{"formula": "NiTi (austenite, approximate)", "source": "experimental", "Young's modulus [GPa]": 83}
{"formula": "Pd (298 K)", "source": "experimental", "Young's modulus [GPa]": 124}
{"formula": "Ti", "source": "experimental", "Young's modulus [GPa]": 112.5}
{"formula": "Al2O3 (ceramic, engineering ceramic, not fully dense (3.7 g/cm3))", "source": "experimental", "Young's modulus [GPa]": 350}